Q: What Néel temperature has been measured for RbO2?
A: 15 K.

Task: give the experimental result for YbFeO3 (perovskite, Fe sublattice ordering, slightly canted).
Answer: Néel temperature 630 K

Task: give the experimental result for YBa2Cu3O6.35 (plane Cu2 ordering).
Answer: Néel temperature 405 K

Task: give the experimental result for Fe2O3 (α).
Answer: Néel temperature 963 K